formula	activation energy of diffusion (lab-measured) [eV]
Si (amorphous, film, hydrogenated a-Si:H, about 20 at% H, from evolution onset versus heating rate, for H, 931 to 977 K)	2.77
Th (α, for N, 1173 to 1673 K)	0.9757
PbTe (for Na, 873 to 1123 K)	1.91
Ni (for Al)	2.7753
Ti (dilute, for Co, 1193 to 1503 K)	1.33
AgCl (for Fe)	1.27
SiC (slow mechanism, for Be)	5.2
Cu (bulk diffusion, for Cu)	2.2
Nb (interstitial impurity migration, for N)	1.65
Cu1.96Se (polycrystal, for Cu, 853 to 1023 K)	0.27
Fe (Fm-3m, fcc, interstitial diffusion, for C)	1.4267
Si (for Al, 1323 to 1723 K)	3.3
Sn (I41/amd, white tin, for Au, along a)	0.77
CsBr (Pm-3m, CsCl structure, for Br, 688 to 803 K)	1.42
CdTe (self-diffusion, Cd saturated, for Cd, 783 to 1193 K)	2.67
Si (neutral-defect contribution to intrinsic diffusivity, for Sb)	3.65
CaAl2Si2O8 (anorthite, exchange with CO-CO2 at 0.1 MPa, for O, 1281 to 1568 K)	1.679
Pt (14.9 at.% Ni alloy, for Ni, 1316 to 1674 K)	1.869
Si (intrinsic, low impurity concentration, for As)	4.1
Au5Al2 (approximate, from intermetallic layer growth; techniques not mutually consistent, for Au, 594 to 672 K)	0.97
KCl (for Au)	1.2926
Si (for In, 1373 to 1623 K)	4
Ag (monovacancy contribution, from monovacancy plus divacancy analysis, for Ag)	1.9
Nb (Im-3m, bcc, dilute limit, for D)	0.127
ZrSiO4 (zircon, dry conditions, 18O tracer, for O)	4.6465
Au (fcc, for Au)	1.81
PdCu (Pm-3m, CsCl type, low H concentration, for H)	0.035
NaCl (for Co, 873 to 1023 K)	1.06
CdTe (Te saturated, for Te, 783 to 1053 K)	1.38
Ag (self-diffusion, single-vacancy process, for Ag)	1.76
Pr2O3 (powder, in vacuum, for O, 973 to 1263 K)	1.82
Nb2O5 (film, γ, for O, 813 to 1113 K)	1.85